Values from experiment

Q: What refractive index has been measured for Hg2OCl (at 589 nm, middle principal value)?
A: 2.64.

Task: give the experimental result for As2S3 (amorphous, at 643.847 nm).
Answer: refractive index 2.5941

Q: What refractive index has been measured for CdS (at 630 nm, hexagonal)?
A: 2.44.

Task: give the experimental result for (NH4)2Zn(SO4)2(H2O)6 (at 656 nm, greatest principal value).
Answer: refractive index 1.4972

Q: What refractive index has been measured for C (amorphous, film, at 2000 nm, sputtered a-C, 38% sp3)?
A: 3.15.

Q: What refractive index has been measured for ZrO2 (P21/c, at 589 nm, baddeleyite, natural mineral, 1.8 wt% HfO2, least principal value)?
A: 2.19.

Task: give the experimental result for SiO2 (amorphous, film, at 1550 nm).
Answer: refractive index 1.451

Task: give the experimental result for KAlSi3O8 (at 589 nm, adularia, mineral).
Answer: refractive index 1.52

Q: What refractive index has been measured for NaAlSi3O8 (at 589 nm, feldspar, greatest principal value)?
A: 1.536.

Task: give the experimental result for Ca5Si6O16(OH)2(H2O)5 (at 589 nm, clinotobermorite, greatest principal value).
Answer: refractive index 1.585

Q: What refractive index has been measured for UO2SO3(H2O)4.5 (at 589 nm, greatest principal value)?
A: 1.641.

Task: give the experimental result for MgO (Fm-3m, at 2000 nm, periclase).
Answer: refractive index 1.71

Q: What refractive index has been measured for SiO2 (quartz)?
A: 1.5.

Q: What refractive index has been measured for CaAl2(CO3)2(OH)4(H2O)3 (at 589 nm, alumohydrocalcite, greatest principal value)?
A: 1.584.

Task: give the experimental result for FeSiO3 (at 589 nm, orthoferrosilite, mean index, end member of solid-solution series).
Answer: refractive index 1.77

Task: give the experimental result for MgSO3(H2O)6 (R3, at 589 nm, along c).
Answer: refractive index 1.464